Values from experiment

Q: What diffusion prefactor D0 has been measured for Si (intrinsic, for Al)?
A: 0.5 cm²/s.

Q: What diffusion prefactor D0 has been measured for Si (above 750 C, for O)?
A: 0.23 cm²/s.

Task: give the experimental result for GaAs (for Au, 700 to 1250 K).
Answer: diffusion prefactor D0 0.001 cm²/s

Q: What diffusion prefactor D0 has been measured for GaP (intrinsic, P4 pressure about 1 atm, for Ga, 1273 to 1463 K)?
A: 2 cm²/s.

Q: What diffusion prefactor D0 has been measured for GaSb (labelled I of two, for Fe, 773 to 923 K)?
A: 0.05 cm²/s.

Q: What diffusion prefactor D0 has been measured for Si (intrinsic, for K)?
A: 0.0011 cm²/s.

Task: give the experimental result for AgBr (heavily doped with CdCl2, for Cd, 458 to 633 K).
Answer: diffusion prefactor D0 0.0026 cm²/s

Q: What diffusion prefactor D0 has been measured for In (tetragonal, for In, in the basal plane, 312 to 417 K)?
A: 3.7 cm²/s.

Task: give the experimental result for TaC0.975 (for W, 2403 to 2573 K).
Answer: diffusion prefactor D0 19.2 cm²/s

Task: give the experimental result for GaSb (for In, 593 to 923 K).
Answer: diffusion prefactor D0 1.2e-07 cm²/s

Q: What diffusion prefactor D0 has been measured for Mo0.945W0.055 (chemical interdiffusion, composition converted from wt%, for W, 2273 to 2773 K)?
A: 4.48 cm²/s.

Q: What diffusion prefactor D0 has been measured for Co (polycrystal, for C, 873 to 1673 K)?
A: 0.21 cm²/s.

Q: What diffusion prefactor D0 has been measured for Fe (α, for N)?
A: 0.003 cm²/s.

Q: What diffusion prefactor D0 has been measured for V (polycrystal, for N, 408 to 553 K)?
A: 0.0092 cm²/s.

Task: give the experimental result for Cu0.39Zn0.61 (γ, chemical interdiffusion coefficient, for Zn, 648 to 923 K).
Answer: diffusion prefactor D0 0.0171 cm²/s

Q: What diffusion prefactor D0 has been measured for Ge (for Ge)?
A: 7.8 cm²/s.

Q: What diffusion prefactor D0 has been measured for Fe (Fm-3m, γ, approximate value, for N)?
A: 0.033 cm²/s.

Q: What diffusion prefactor D0 has been measured for Al (dilute, for Au)?
A: 0.13 cm²/s.

Q: What diffusion prefactor D0 has been measured for Nb (Im-3m, bcc, for Nb)?
A: 1 cm²/s.

Q: What diffusion prefactor D0 has been measured for Cr0.236Ni0.764 (polycrystal, for Cr, 1286 to 1536 K)?
A: 7.4 cm²/s.

Task: give the experimental result for Si (for Sb).
Answer: diffusion prefactor D0 5.6 cm²/s

Task: give the experimental result for KCl (saturation diffusion coefficient, for Cd, 623 to 773 K).
Answer: diffusion prefactor D0 4.68e-05 cm²/s

Q: What diffusion prefactor D0 has been measured for Ag2S (polycrystal, β, for Ag, 368 to 448 K)?
A: 0.006 cm²/s.

Q: What diffusion prefactor D0 has been measured for Be (for Cu, along a, 973 to 1273 K)?
A: 0.416 cm²/s.

Q: What diffusion prefactor D0 has been measured for Al (polycrystal, for Nd, 723 to 903 K)?
A: 4.8e-07 cm²/s.

Task: give the experimental result for Cr0.18Fe0.82 (polycrystal, for Fe, 1123 to 1693 K).
Answer: diffusion prefactor D0 1.34 cm²/s

Task: give the experimental result for MgO (Fm-3m, rocksalt, undoped, for Mg).
Answer: diffusion prefactor D0 0.053 cm²/s

Q: What diffusion prefactor D0 has been measured for Ti (β, for H, 1160 to 1490 K)?
A: 0.00246 cm²/s.

Q: What diffusion prefactor D0 has been measured for Mg (for Ar, 603 to 813 K)?
A: 10000 cm²/s.

Task: give the experimental result for Hf (β, for C, 2093 to 2403 K).
Answer: diffusion prefactor D0 0.042 cm²/s

Q: What diffusion prefactor D0 has been measured for Si (singly negative vacancy component, for P)?
A: 4.4 cm²/s.

Task: give the experimental result for LiF (for F, 853 to 1003 K).
Answer: diffusion prefactor D0 0.8 cm²/s